compound & method & density [g/cm³] \\
\hline
CuTeO3(H2O)2 (teinite) & experiment & 3.8 \\
VCl3 & experiment & 2.87 \\
LiCaAlF6 (P-31c, trigonal, 300 K) & experiment & 2.99 \\
Na (solid at melting point, 370.95 K) & experiment & 0.951 \\